Values from experiment

composition, source, second-harmonic coefficient [pm/V]
"Ag3AsS3 (R3c, at 10600 nm, proustite, d22)", experimental, 16.6
"CsH2AsO4 (at 1064 nm, d36)", experimental, 0.4
"GaP (cubic, d14, for mid-infrared use)", experimental, 37
"RbTiOPO4 (at 1064 nm, KTP type, d31)", experimental, 3.3